Al2O3 by measurement -> melting point 2046 °C
LiCl (Fm-3m, NaCl structure) by measurement -> melting point 605 °C
Re (approximate) by measurement -> melting point 3180 °C
WO2 by measurement -> melting point 1500 °C
CrF2 (P21/c) by measurement -> melting point 894 °C
CaCl2(H2O)6 (incongruent) by measurement -> melting point 30 °C
Zr (bcc β) by measurement -> melting point 1855 °C
MnCl2(H2O)4 by measurement -> melting point 58 °C
SrBiBO4 (incongruent) by measurement -> melting point 820 °C
Cd0.96Zn0.04Te (approximate) by measurement -> melting point 1095 °C
K2CO3 by measurement -> melting point 880 °C
CaAl12O19 (hexagonal, incongruent) by measurement -> melting point 1850 °C